Reported measurements

SrFe4Sb12 (Im-3, filled skutterudite) was studied experimentally, and its unit cell equals a = 9.18 Å.

As measured, HoRu2Al10 (powder, YbFe2Al10 type) is found to have a unit cell of a = 9.09 Å, b = 10.21 Å, c = 9.12 Å.

As measured, La1.3Sr0.7Ca0.5Y0.5Cu2O6 (I4/mmm, ceramic, 326 structure, tetragonal, nominal composition, O2-HIP annealed) is found to have a unit cell of a = 3.82 Å, c = 19.58 Å.

PbHfS3 (orthorhombic) was studied experimentally, and its unit cell equals a = 8.99 Å.